By experiment, one obtains for Y2Co7B3 (6i1 site, for Co, 2 K) an ordered moment of 0.5 μB. Measurements on TlBa2YCu2O7 (for Cu) yield an ordered moment of 0.52 μB. By experiment, one obtains for ErP (rock salt, for Er) an ordered moment of 5.7 μB. Measurements on FePd (P4/mmm, CuAu (L1_0) type, ordered, extrapolated to 0 K, for Fe, 0 K) yield an ordered moment of 2.9 μB.